Values from experiment

composition, source, Vickers hardness [kgf/mm²]
"Pt (fcc, annealed)", experimental, 41
"MnTe (P63/mmc, (0001) face, NiAs type)", experimental, 108
"YbB66 (polycrystal, 200 g load)", experimental, 3960
"ZrO2 (HV0.2, 0.2 kgf load)", experimental, 1100